Reported measurements

Measurements on SrSO4 (Pnma, celestite, 299 K) yield a density of 4 g/cm³. By experiment, one obtains for Ca2Al2VSi3O12(OH) (mukhinite) a density of 3.5 g/cm³. By experiment, one obtains for Ca5(PO4)3F (fluorapatite, synthetic) a density of 3.2 g/cm³. Measurements on K2RuCl6 (Fm-3m) yield a density of 2.8 g/cm³. Measurements on Rb2S5 yield a density of 2.6 g/cm³. By experiment, one obtains for Mg5(CO3)4(OH)2(H2O)4 (hydromagnesite) a density of 2.2 g/cm³. By experiment, one obtains for SnO2 (P42/mnm, cassiterite, given as specific gravity) a density of 6.9 g/cm³. Measurements on MnF2 (given as specific gravity) yield a density of 4 g/cm³. Measurements on Ti50Zr15Be18Cu9Ni8 (amorphous, bulk metallic glass) yield a density of 5.1 g/cm³. Measurements on Ba2ZnGe2OS6 (tetragonal, experimental, direct measurement) yield a density of 3.7 g/cm³. By experiment, one obtains for Yb2O3 (cubic, 298 K) a density of 9.2 g/cm³. Measurements on P2O5 (M (rhombohedral), 293 K) yield a density of 2.3 g/cm³. Measurements on Ba3P4O13 (Eu-doped) yield a density of 4.1 g/cm³. By experiment, one obtains for W0.25Ta0.75Se2 (R-3m, powder, CdCl2 type, X-ray density) a density of 8.8 g/cm³. By experiment, one obtains for Al2O3 (R-3c, corundum, ruby, about 0.05 wt% Cr-doped) a density of 4 g/cm³. Measurements on Ag3Sb (dyscrasite) yield a density of 9.7 g/cm³. Measurements on CsClO3 yield a density of 3.6 g/cm³. Measurements on Be3Al2(SiO3)6 (beryl (emerald)) yield a density of 2.7 g/cm³. By experiment, one obtains for TiN (film, plasma-enhanced ALD film, 1.8 at.% O impurity) a density of 5.3 g/cm³. By experiment, one obtains for C (graphite, whisker) a density of 2.2 g/cm³. Measurements on Fe3O4 (magnetite) yield a density of 5.2 g/cm³. By experiment, one obtains for NaNO3 (R-3c, II, 298 K) a density of 2.3 g/cm³. By experiment, one obtains for Ti(NO3)4 a density of 2.2 g/cm³. Measurements on AmI2 (P21/c, EuI2 type) yield a density of 6.6 g/cm³.